Measured properties

By experiment, one obtains for Ca3SiO5 (alite, clinker mineral, greatest principal value) a refractive index of 1.7.
By experiment, one obtains for CsLu(SO4)2(H2O)4 (P21/c, at 435 nm, greatest principal value) a refractive index of 1.6.
Measurements on Na2Sr2Al2PO4F9 (at 589 nm, bøggildite, least principal value) yield a refractive index of 1.5.
By experiment, one obtains for NaCl (Fm-3m, at 706.52 nm, halite) a refractive index of 1.5.
Measurements on Bi0.9Lu1.85Y0.25Fe4GaO12 (film, at 630 nm, as-deposited garnet-precursor film on glass) yield a refractive index of 2.2.
By experiment, one obtains for CuFe2(PO4)2(OH)2 (P21/c, at 598 nm, hentschelite, greatest principal value) a refractive index of 1.9.
By experiment, one obtains for Al2O3 (R-3c, at 1e+08 nm, sapphire, at 3 GHz microwave frequency, along c) a refractive index of 3.4.
Measurements on CuAl6(PO4)4(OH)8(H2O)4 (at 589 nm, turquoise, mean index) yield a refractive index of 1.6.